Values from experiment

Measurements on SiO2 (amorphous, adhered layer is 2-5 layer graphene, not a metal, with C) yield a work of adhesion of 0.31 J/m².
By experiment, one obtains for Al2O3 (liquid metal, with Ga) a work of adhesion of 0.34 J/m².